For Li₂CdSnS₄, the energy gap is 3.26 eV. What is the energy gap of copper cadmium germanium sulfide? It is 2.05 eV.